AgInP2Se6 (trigonal, congruent) | lab-measured | melting point 673 °C
Rb2TeI6 | lab-measured | melting point 484 °C